- LiBr (Fm-3m, NaCl structure, 500 K): linear thermal expansion coefficient (lab-measured) 57.8 10⁻⁶/K
- Mo (2800 K): linear thermal expansion coefficient (lab-measured) 16.5 10⁻⁶/K
- C (Fd-3m, diamond, 194.1 to 273.2 K): linear thermal expansion coefficient (lab-measured) 0.58 10⁻⁶/K
- SiC (hexagonal): linear thermal expansion coefficient (lab-measured) 5.4 10⁻⁶/K
- MgTi2O5 (pseudobrookite, Cmcm setting, along a, 293 to 793 K): linear thermal expansion coefficient (lab-measured) 2.3 10⁻⁶/K
- Al2O3 (ceramic, 99.5% pure substrate, density 3.85 g/cm3, 298 to 1173 K): linear thermal expansion coefficient (lab-measured) 7.7 10⁻⁶/K
- In (293 K): linear thermal expansion coefficient (lab-measured) 32.1 10⁻⁶/K
- KH2PO4 (along c, 200 K): linear thermal expansion coefficient (lab-measured) 34.3 10⁻⁶/K
- CsMg2Al5Si4O18 (P6/mcc, polycrystal, hexagonal cordierite, average linear, crystallized from glass, 295 to 1073 K): linear thermal expansion coefficient (lab-measured) 2.2 10⁻⁶/K
- Ta (bcc, 298 K): linear thermal expansion coefficient (lab-measured) 5.93 10⁻⁶/K
- Al (293 to 933 K): linear thermal expansion coefficient (lab-measured) 29.2 10⁻⁶/K
- MgCO3 (magnesite, in the basal plane, 298 K): linear thermal expansion coefficient (lab-measured) 5.5 10⁻⁶/K
- Al (mean value): linear thermal expansion coefficient (lab-measured) 23.8 10⁻⁶/K
- SiO2 (amorphous, 473 K): linear thermal expansion coefficient (lab-measured) 0.61 10⁻⁶/K
- Fe5Si3 (100 K): linear thermal expansion coefficient (lab-measured) 4.3 10⁻⁶/K
- BN (ceramic, cubic, 298 to 673 K): linear thermal expansion coefficient (lab-measured) 3.7 10⁻⁶/K
- Kr (solid, 4 K): linear thermal expansion coefficient (lab-measured) 5 10⁻⁶/K
- MnF2 (P42/mnm, rutile, along c, 280 K): linear thermal expansion coefficient (lab-measured) 12.23 10⁻⁶/K
- Ag (293 K): linear thermal expansion coefficient (lab-measured) 18.9 10⁻⁶/K
- Ti (polycrystal, commercially pure, ASTM grade 4, 293 to 923 K): linear thermal expansion coefficient (lab-measured) 10.1 10⁻⁶/K
- Zn (polycrystal, textured sheet rolled to 0.65 mm, along transverse direction): linear thermal expansion coefficient (lab-measured) 14.1 10⁻⁶/K
- HfO2 (ceramic, monoclinic, mean value up to 1200 °C): linear thermal expansion coefficient (lab-measured) 6.3 10⁻⁶/K
- Al2O3 (ceramic, dense alumina, approximate): linear thermal expansion coefficient (lab-measured) 8.5 10⁻⁶/K
- SiC (β): linear thermal expansion coefficient (lab-measured) 4.5 10⁻⁶/K
- Pr0.7Sr0.3Co0.2Fe0.6Al0.2O3 (ceramic, orthorhombic perovskite, in air, oxygen-deficient (O3-delta), 373 to 973 K): linear thermal expansion coefficient (lab-measured) 14.5 10⁻⁶/K
- HfB2 (hexagonal): linear thermal expansion coefficient (lab-measured) 6.3 10⁻⁶/K
- Ti (α, hcp, 273 to 373 K): linear thermal expansion coefficient (lab-measured) 9 10⁻⁶/K
- Mn (α, 293 K): linear thermal expansion coefficient (lab-measured) 22.1 10⁻⁶/K
- Au (473 K): linear thermal expansion coefficient (lab-measured) 14.86 10⁻⁶/K
- Al2O3 (ceramic, 99.9% alumina, transparent grade, 298 to 1073 K): linear thermal expansion coefficient (lab-measured) 7.8 10⁻⁶/K
- WC (hexagonal, approximate): linear thermal expansion coefficient (lab-measured) 5.5 10⁻⁶/K
- Pb (90 to 287 K): linear thermal expansion coefficient (lab-measured) 27.08 10⁻⁶/K